{"formula": "NiS (at 600 nm, millerite, minimum)", "source": "experimental", "reflectance [%]": 56}
{"formula": "Cu5As2 (at 400 nm, koutekite, R1 of anisotropic polished section)", "source": "experimental", "reflectance [%]": 52.6}
{"formula": "PbSb2S4 (at 546 nm, zinkenite, in air; composition reported between PbSb2S4 and Pb6Sb14S27, along c)", "source": "experimental", "reflectance [%]": 42.66}
{"formula": "Nb (at 600 nm, polished, rms roughness 0.19 um, 298 K)", "source": "experimental", "reflectance [%]": 51.9}
{"formula": "Ag3AuSe2 (at 640 nm, fischesserite, Rmin, average of two)", "source": "experimental", "reflectance [%]": 24.2}
{"formula": "NiSbS (P213, at 700 nm, ullmannite)", "source": "experimental", "reflectance [%]": 47.6}
{"formula": "Ag5Te3 (P6/mmm, at 400 nm, stützite, R1, polished section)", "source": "experimental", "reflectance [%]": 41.4}
{"formula": "Mo (at 413 nm)", "source": "experimental", "reflectance [%]": 55}
{"formula": "Cu (film, at 650 nm, fresh vacuum-evaporated surface)", "source": "experimental", "reflectance [%]": 96.6}
{"formula": "Pb19Sb13S35Cl7 (at 440 nm, ardaite, R2, polarised, natural mineral)", "source": "experimental", "reflectance [%]": 33.2}
{"formula": "Cr (at 650 nm, polished surface, 293 K)", "source": "experimental", "reflectance [%]": 56.5}
{"formula": "ZnS (P63mc, at 400 nm, wurtzite)", "source": "experimental", "reflectance [%]": 19.2}
{"formula": "Pb3Sb8S15 (C2/c, at 400 nm, fülöppite, R1, lower polarised reflectance)", "source": "experimental", "reflectance [%]": 33.7}
{"formula": "MnS (Fm-3m, at 400 nm, alabandite, natural mineral, mean of measurements, in air)", "source": "experimental", "reflectance [%]": 27.6}
{"formula": "W (at 700 nm, polished surface, 293 K)", "source": "experimental", "reflectance [%]": 49}
{"formula": "Ag4Pd3Te4 (at 400 nm, sopcheite, R2 of anisotropic polished section)", "source": "experimental", "reflectance [%]": 39.2}